Laboratory data

- ZnO (powder, O 1s, for O): core-level binding energy (measured) 530.2 eV
- SiO2 (Si 2p, for Si): core-level binding energy (measured) 103.4 eV
- Ru (4s1/2, for Ru): core-level binding energy (measured) 75 eV
- B7O (hexagonal, 1s, lowest of three components, for B): core-level binding energy (measured) 186.94 eV
- TiO2 (film, 1s, surface carrying Pt deposit, annealed in air at 450 C, for O): core-level binding energy (measured) 530.1 eV
- SnO2 (film, 3d3/2, for Sn): core-level binding energy (measured) 496.2 eV
- Cu (2p1/2, relative to Fermi level, for Cu): core-level binding energy (measured) 952.3 eV
- KI (3p3/2, for I): core-level binding energy (measured) 875.6 eV
- CdS (powder, hexagonal, 3d3/2, for Cd): core-level binding energy (measured) 412.06 eV
- Ti2O3 (film, Ti 2p3/2, minor component of passive oxide layer on Ti6Al4V film, for Ti): core-level binding energy (measured) 456.5 eV
- Pr (4d, multiplet-split, for Pr): core-level binding energy (measured) 115.1 eV
- PbZrO3 (film, Pb 4f7/2 (lower-energy peak of doublet), film not fully crystallised, for Pb): core-level binding energy (measured) 138.6 eV